Reported measurements

compound	magnetic order (lab-measured)
Sr2IrO4 (canted spins)	antiferromagnetic
Ni3Al (Pm-3m, Cu3Au type, weak itinerant)	ferromagnetic
HoBa2Cu3O7 (Ho ordering, imperfect)	antiferromagnetic
CrAu4 (I4/m, Ni4Mo type, inferred from susceptibility maximum)	antiferromagnetic
Er (low-temperature phase)	ferromagnetic
KCrF3 (A-type, weak ferromagnetism from canting)	antiferromagnetic
CoF2 (spins along c)	antiferromagnetic
GdNi5 (P6/mmm, CaCu5 type)	ferromagnetic
FeOOH (α, goethite)	antiferromagnetic
SrRuO3 (perovskite)	ferromagnetic
TmCuAl (Fe2P type)	ferromagnetic
K3MoCl6 (powder, canted, with weak ferromagnetism)	antiferromagnetic